| composition | density [g/cm³], measured |
|---|---|
| ZrH1.85 (ε) | 5.62 |
| CaF2 (Fm-3m, fluorite, given as specific gravity) | 3.181 |
| Tl4SnSe3 (tetragonal, calculated from X-ray cell) | 8.43 |
| In2O3 (Ia-3, bixbyite, theoretical (X-ray) density) | 7.17 |
| MnAl6Si4O17(OH)2 (P21/m, davreuxite, calculated from X-ray cell) | 3.34 |
| Pd64Fe16P20 (amorphous, 298 K) | 10 |
| Li (initial density of shock samples) | 0.53 |
| Na0.8Ca0.2Al1.2Si2.8O8 (oligoclase) | 2.64 |
| CuFe4(SO4)6(OH)2(H2O)20 (cuprocopiapite) | 2.13 |
| Mg3Al2Si3O12 (Ia-3d, pyrope, given as specific gravity) | 3.54 |
| Mg2(OH)2CO3(H2O)3 (artinite, specific gravity) | 2.03 |
| Na2Ca2(CO3)3 (Amm2, shortite) | 2.6 |
| Na2Ca4Al10Si26O72(H2O)30 (stilbite) | 2.19 |
| Mn2SiO4 (Pnma, tephroite (olivine)) | 4.25 |
| GdAl3 | 4.979 |
| Co(NH3)3(NO2)3 (298 K) | 1.992 |
| MgO (periclase, cubic) | 3.6 |
| VN (given as specific gravity) | 6.1 |
| Bi12SiO20 | 9.14 |
| GaSb (zincblende, 300 K) | 5.6 |
| HBO2 (Pnma, orthorhombic, HBO2-III) | 1.78 |
| Na(NH4)H(PO4)(H2O)4 (stercorite) | 1.554 |
| Pb0.905La0.095Zr0.65Ti0.35O3 (ceramic) | 7.8 |
| Cu (cubic, 298 K) | 8.932 |
| Pb5(AsO4)3Cl (mimetesite) | 7.2 |
| CaBi(CO3)OF (kettnerite) | 5.8 |
| CdCO3 (R-3c, otavite, calculated from X-ray cell) | 5.03 |
| Ni0.895Fe0.105 | 8.8 |
| Mn(OH)2 | 3.258 |
| Sm2SiO4Te (orthorhombic, calculated from X-ray cell) | 6.986 |
| Na4.24Ag1.76Ge2Se7 (monoclinic, X-ray density) | 4.297 |
| (NH4)2SiF6 (Fm-3m, cryptohalite, from X-ray cell) | 2 |